Reported measurements

According to lab measurements, W (film, at 10600 nm, evaporated film, 298 K) has a reflectance of 98 %. In the laboratory, TlFe2S3 (at 400 nm, picotpaulite, R2, higher reflectance of polished section) shows a reflectance of 29 %. According to lab measurements, Pb4FeSb6S14 (at 625 nm, jamesonite, mean over grains, unpolarised, in air) has a reflectance of 34 %. According to lab measurements, Ir (at 1240 nm) has a reflectance of 82 %. In the laboratory, Ag3SbS3 (at 546 nm, pyrargyrite, along c) shows a reflectance of 28 %. In the laboratory, C (P63/mmc, at 550 nm, graphite, in the basal plane) shows a reflectance of 22 %. In the laboratory, Ag (film, at 1500 nm, freshly evaporated) shows a reflectance of 99 %. In the laboratory, ZnS (F-43m, sphalerite) shows a reflectance of 17 %. According to lab measurements, Cu (at 2000 nm) has a reflectance of 94 %. According to lab measurements, Au (film, at 650 nm, evaporated) has a reflectance of 96 %. In the laboratory, Bi2Se2Te (at 420 nm, skippenite, R1, lower reflectance of anisotropic section, natural sample) shows a reflectance of 41 %. According to lab measurements, Ag (at 500 nm, thick layer) has a reflectance of 91 %. According to lab measurements, Cu6TlSe4 (at 580 nm, sabatierite, R2 of anisotropic section) has a reflectance of 28 %. In the laboratory, CuBiS2 (Pnma, at 700 nm, emplectite, R2, higher polarised reflectance) shows a reflectance of 38 %. According to lab measurements, LiAlSi2O6 ((100) face, at 22000 nm, spodumene, natural crystal, along b) has a reflectance of 37 %. According to lab measurements, FeS2 (Pnnm, at 400 nm, marcasite, R2, higher of two polarisations, polished section) has a reflectance of 45 %. According to lab measurements, Cu (film, at 10000 nm, fresh vacuum-evaporated surface) has a reflectance of 99 %. In the laboratory, Ag (film, at 600 nm, coated plane mirror, directional-hemispherical) shows a reflectance of 99 %. In the laboratory, Bi4S3 (R-3m, at 580 nm, ikunolite, R2, polished section, natural mineral with some Se) shows a reflectance of 49 %. In the laboratory, Pb3O4 (minium, in air, visible light, rounded) shows a reflectance of 20 %. According to lab measurements, Ag (at 488 nm, 298 K) has a reflectance of 95 %. According to lab measurements, Ag3Pb6Sb11S24 (P21/c, at 640 nm, ramdohrite, R1, lower of two polarised values) has a reflectance of 34 %. In the laboratory, Cu3AsS4 (at 700 nm, enargite, maximum) shows a reflectance of 30 %. According to lab measurements, CaMn2O4 (marokite, in air, lower value of bireflectance) has a reflectance of 16 %. According to lab measurements, InSb (at 206.6 nm, calculated from measured n and k) has a reflectance of 57 %. According to lab measurements, Au (film, at 1938 nm) has a reflectance of 98 %. In the laboratory, Pb3Bi2S6 (at 589 nm, xilingolite, R2, higher of two polarised values) shows a reflectance of 44 %. In the laboratory, Zn (P63/mmc, at 460 nm, hcp) shows a reflectance of 84 %. In the laboratory, Ag (film, at 1500 nm, chemically deposited, normal incidence) shows a reflectance of 98 %. According to lab measurements, Zn (at 1650.9 nm, in the basal plane) has a reflectance of 90 %. In the laboratory, C (at 546 nm, graphite, approximate, in air, maximum over crystal orientations) shows a reflectance of 18 %. According to lab measurements, Pb5Sb4S11 (P21/c, at 640 nm, boulangerite, R2, polarised) has a reflectance of 39 %.